Laboratory data

Experiment gives Ge (Fd-3m, diamond, 293 K) an electron mobility of 0.36 m²/(V s).
Experiments find that InAs0.38Sb0.62 (polycrystal, n-type, 773 K) has an electron mobility of 0.5 m²/(V s).
Experiment gives Si (1e+17 carriers per cm³, n-type, As-doped, read from graph, 298 K) an electron mobility of 0.07 m²/(V s).
Experiment gives PbSe (300 K) an electron mobility of 0.14 m²/(V s).
Experiment gives Bi0.95Sb0.05 (5.4e+17 carriers per cm³, 0.002 at% Te doped, single-ellipsoid tensor component mu22, along bisectrix, 80 K) an electron mobility of 1.1 m²/(V s).
Experiment gives GaAs (film, n-type LPE, donors 4.22e14 cm-3, compensation 0.36, 78 K) an electron mobility of 8.6 m²/(V s).
Experiment gives InAs (film, 6.1e+15 carriers per cm³, 6.2 um MBE film on GaAs, 298 K) an electron mobility of 1.8 m²/(V s).
Experiments find that Cd3As2 (1.8e+18 carriers per cm³, Hall, 300 K) has an electron mobility of 0.62 m²/(V s).